Values from experiment

formula, source, heat of fusion [kcal/mol]
Co, lab-measured, 3.75
Cs (bcc), lab-measured, 0.51
K4P2O7, lab-measured, 14
InP, lab-measured, 16
"CaF2 (Fm-3m, fluorite)", lab-measured, 7.1
PtF6 (cubic), lab-measured, 1.08
Al, lab-measured, 2.66
VSi2, lab-measured, 37.83